In the laboratory, GaSb (cubic, 298 K) shows an electronic permittivity of 14.44.

In the laboratory, CsCl (Pm-3m, CsCl type) shows an electronic permittivity of 2.6.

In the laboratory, CsBr (Pm-3m, CsCl type) shows an electronic permittivity of 2.83.

In the laboratory, As (amorphous, grey amorphous) shows an electronic permittivity of 11.2.

In the laboratory, PbI2 (in the basal plane) shows an electronic permittivity of 6.1.

According to lab measurements, Ge (300 K) has an electronic permittivity of 16.2.

According to lab measurements, EuTe (Fm-3m) has an electronic permittivity of 5.92.

In the laboratory, PbTe (77 K) shows an electronic permittivity of 38.

According to lab measurements, CuI (γ) has an electronic permittivity of 4.6.

In the laboratory, TlBr (low temperature) shows an electronic permittivity of 5.64.

According to lab measurements, GeSe (orthorhombic, along b) has an electronic permittivity of 21.9.

According to lab measurements, SrSO4 (celestite, at optical frequencies, along b) has an electronic permittivity of 2.64.

According to lab measurements, ZnO (P63mc, wurtzite, from Sellmeier fit to measured index, in the basal plane, 298 K) has an electronic permittivity of 3.68.

According to lab measurements, TiO2 (P42/mnm, rutile) has an electronic permittivity of 7.

In the laboratory, LiF shows an electronic permittivity of 1.9.

In the laboratory, Ga2S3 (γ, 298 K) shows an electronic permittivity of 5.8.